Values from experiment

Researchers measured Gd1.141Fe4B4 (magnetisation in 1.8 T, 4.2 K) and found that its saturation moment per atom is 0.659 μB.